Values from experiment

formula	ferroelectric Curie temperature (experimental) [°C]
Sr0.61Ba0.39Nb2O6 (tungsten bronze, relaxor, diffuse transition)	72
Na0.5Bi4.5Ti4O15 (ceramic, bismuth layer-structured, m=4)	640